Zn0.49Mg0.51O (hexagonal) by measurement -> band gap 4.44 eV
Na0.5Pb1.75GeS4 (I-43d, approximate value) by measurement -> band gap 2.0 eV
Si (77 K) by measurement -> band gap 1.15 eV
GaInP2 (film, direct, partially CuPt-B ordered, order parameter 0.33, electro-absorption, 298 K) by measurement -> band gap 1.86 eV
Sn (monolayer, stanene, single layer grown on InSb, electronically coupled to substrate, ARPES) by measurement -> band gap 0.44 eV
BN (F-43m, zincblende, indirect, soft X-ray emission) by measurement -> band gap 6.2 eV
GaAs (low temperature) by measurement -> band gap 1.5 eV
GaAs (F-43m, zinc blende, conduction-band minimum at Gamma) by measurement -> band gap 1.43 eV
CdO (indirect, degenerate n-type, electron density 1 to 4 x 10^19 cm-3, photoelectrochemical quantum yield) by measurement -> band gap 0.9 eV
YbB6 (approximate, B 2p to Yb 5d) by measurement -> band gap 0.3 eV
AlP (F-43m, zincblende, indirect, 4 K) by measurement -> band gap 2.52 eV
CdSnAs2 (298 K) by measurement -> band gap 0.26 eV